Experimental results

formula, source, static permittivity
"Na0.52K0.4375Li0.0425Nb0.9175Sb0.04Ta0.0425O3 (ceramic, at 10 kHz)", measured, 1644
"PbMg0.25Mn0.25Nb0.5O3 (ceramic, cubic perovskite, approximate value, 473 K)", measured, 1490
Y2O3 (hundreds of MHz to tens of GHz), measured, 11.8
Si, measured, 11.75
"AlN (ceramic, at MHz frequency, substrate-grade ceramic)", measured, 8.9
"SiO2 (amorphous, fused silica, at 1 MHz, 298 K)", measured, 3.5
"KBr (cubic, 10^2 to 10^10 Hz, 360 K)", measured, 4.97
"Sr0.15Ba0.85Yb0.5Ta0.5O3 (ceramic, at microwave frequency)", measured, 31
"RbH2PO4 (clamped, in the basal plane)", measured, 42
"CsH3(SeO3)2 (tensor component 11, at 0.1 MHz, 273 K)", measured, 80
"CaLa8Ti9O31 (ceramic, layered perovskite, n = 4.5, at 3.65 GHz)", measured, 54.9
"CdTe (F-43m, zincblende, at 1 kHz)", measured, 10.9
"PbMg0.193Nb0.387Ti0.42O3 (tetragonal, single-domain, constant stress, along c, 298 K)", measured, 660
"La4Ti9O24 (ceramic, at 8.0 GHz)", measured, 37
"SiO2 (amorphous, vitreous silica, at 1 kHz, low hydroxyl, higher alkali, 298 K)", measured, 3.95
NaNbO3 (perovskite), measured, 350
"LiNbO3 (trigonal, constant stress (free), along c)", measured, 30
"NaNO2 (unclamped, along c)", measured, 5
"Al2O3 (ceramic, at 912 MHz, sintered, density 3.91 g/cm3, 1703 K)", measured, 11.01
"ZnO (zincite, clamped, along c)", measured, 8.81
As2S3 (along b), measured, 5.9
"PbTiO3 (at 1 kHz, approximate, 298 K)", measured, 200
"Ca4.88Co0.12Ta2TiO12 (ceramic, at 4.49 GHz)", measured, 36
"PbZr0.53Ti0.47O3 (ceramic, poled, constant stress (eps33T), along poling axis)", measured, 710
"AgGaTe2 (I-42d, chalcopyrite, along c)", measured, 14.5
MgO (77 K), measured, 9.6
"ZnSe (F-43m, zincblende)", measured, 8.7
"Si3N4 (ceramic, at 1 MHz, sintered substrate with a few % sintering aid)", measured, 9
"Ba2Ti9O20 (ceramic, approximate, at microwave frequencies)", measured, 40
"Nb2O5 (B, 70 Hz to 100 MHz, along b, 298 K)", measured, 29
"Ba0.56Sr0.44ZrO3 (ceramic, at 4 GHz, 96.5% dense)", measured, 35
"CdS (labelled cubic but constants have hexagonal symmetry, along a, 298 K)", measured, 9.4